Researchers measured TiFe (α, dilute deuterium limit, for D, 400 to 670 K) and found that its diffusion prefactor D0 is 0.00082 cm²/s. Researchers measured Fe (Im-3m, α (bcc), for N) and found that its diffusion prefactor D0 is 0.005 cm²/s. Researchers measured Se (for S, along c, 333 to 363 K) and found that its diffusion prefactor D0 is 1100 cm²/s. When Cu (Fm-3m, fcc, for Cu) is measured, the diffusion prefactor D0 is 0.16 cm²/s. Researchers measured Ag0.515Mg0.485 (Pm-3m, B2, for Ag, 773 to 973 K) and found that its diffusion prefactor D0 is 0.36 cm²/s. When Co (chemical diffusion, 0-17 at% V, for V, 1373 to 1573 K) is measured, the diffusion prefactor D0 is 0.021 cm²/s. Researchers measured Cd (P63/mmc, for Cd, along c, 420 to 587 K) and found that its diffusion prefactor D0 is 0.12 cm²/s. Researchers measured Si (for Ni) and found that its diffusion prefactor D0 is 0.002 cm²/s. When Ti (β, technical titanium in air, for O) is measured, the diffusion prefactor D0 is 0.14 cm²/s. Researchers measured Ni (for Au, 1200 to 1400 K) and found that its diffusion prefactor D0 is 2 cm²/s. When Al0.957Zn0.043 (for Zn, 633 to 883 K) is measured, the diffusion prefactor D0 is 0.35 cm²/s. When BeO (P63mc, wurtzite, for O, 1573 to 1973 K) is measured, the diffusion prefactor D0 is 2.95e-05 cm²/s. Researchers measured Mo0.111Ti0.889 (intrinsic diffusion coefficient, for Mo) and found that its diffusion prefactor D0 is 0.01 cm²/s. Researchers measured CaMgSi2O6 (diopside, for O, along c, 973 to 1523 K) and found that its diffusion prefactor D0 is 1.5e-06 cm²/s. When Zr (α, for Zn, 1002 to 1114 K) is measured, the diffusion prefactor D0 is 1.65 cm²/s. When GaAs (for Sn, 700 to 1250 K) is measured, the diffusion prefactor D0 is 0.0006 cm²/s.